| Crystal | Band-gap energy (eV) |
|---|---|
| ZrSiO4 | 6.5 |
| Ti0.95Zr0.05O2 | 2.81 |